Laboratory data

[measured] Y2O3 (direct, approximate value): band gap = 6.0 eV
[measured] AlAs (F-43m, zincblende, 300 K): band gap = 2.1 eV
[measured] ZrSiO4 (approximate): band gap = 6.5 eV
[measured] GaAs (0 K): band gap = 1.5 eV
[measured] AgGaSe2 (thermal gap, 300 K): band gap = 1.8 eV
[measured] Cs2ZnSi3S8 (triclinic): band gap = 3.6 eV
[measured] HgIn2S4 (photoelectric measurements): band gap = 2.0 eV
[measured] CuInS2 (film, quantum efficiency cutoff): band gap = 1.4 eV
[measured] GaSb (F-43m, zincblende, 0 K): band gap = 0.8 eV
[measured] ZnO (P63mc, wurtzite, direct, 300 K): band gap = 3.4 eV
[measured] In0.52Al0.48As (low temperature, about 0 K): band gap = 1.5 eV
[measured] SnS (indirect, infrared transmission, 77 K): band gap = 1.1 eV